According to lab measurements, Mg3(SO4)B2O4(OH)2(H2O)4 (Pnma, sulfoborite) has a density of 2.44 g/cm³. According to lab measurements, HAl(UO2)4(PO4)4(H2O)16 (sabugalite, tetragonal) has a density of 3.2 g/cm³. According to lab measurements, (ZrO2)0.97(Y2O3)0.03 (ceramic, tetragonal, coated starting powder) has a density of 5.98 g/cm³. According to lab measurements, Sn (gray) has a density of 5.769 g/cm³. In the laboratory, Ca2MgSi2O7 (akermanite) shows a density of 2.95 g/cm³. In the laboratory, ZnF2(Pb5(CrO4)3SiO4)2 (P1, hemihedrite) shows a density of 6.42 g/cm³. In the laboratory, KH2PO4 (tetragonal (-42m)) shows a density of 2.338 g/cm³. According to lab measurements, Zn(NH3)2Cl2 has a density of 2.1 g/cm³. According to lab measurements, K2Mg(SO4)2(H2O)4 (C2/m, leonite, X-ray density from cell) has a density of 2.205 g/cm³. In the laboratory, CdS (P63mc, greenockite) shows a density of 4.819 g/cm³. According to lab measurements, Ge12Sb2Te15 (trigonal, calculated from X-ray cell) has a density of 6.295 g/cm³. According to lab measurements, Sn (Fd-3m, gray tin, diamond type) has a density of 5.8 g/cm³. In the laboratory, ZrO2 (Fm-3m, cubic fluorite) shows a density of 6.27 g/cm³. According to lab measurements, BaCl2 has a density of 3.7 g/cm³. In the laboratory, Mg3Si4O10(OH)2 (powder, talc, pigment, printed as specific gravity) shows a density of 2.7 g/cm³. In the laboratory, Ba2Ni2Fe12O22 (Y-type, X-ray density) shows a density of 5.4 g/cm³.